According to lab measurements, Hg2Cl2 (calomel, tetragonal) has a density of 7.2 g/cm³.
According to lab measurements, K2Ag2SnSe4 (monoclinic) has a density of 4.8 g/cm³.
In the laboratory, AlPO4(H2O)2 (variscite) shows a density of 2.5 g/cm³.
In the laboratory, DyH3 (hexagonal, 298 K) shows a density of 7.1 g/cm³.
In the laboratory, MgSO4(H2O)7 (P212121, epsomite, artificial material) shows a density of 1.7 g/cm³.
In the laboratory, SiO2 (amorphous, silica glass, 296 K) shows a density of 2.2 g/cm³.
According to lab measurements, Pb (99.90+% purity) has a density of 11 g/cm³.
In the laboratory, Cs2Sb2Sn3S10 (monoclinic) shows a density of 4 g/cm³.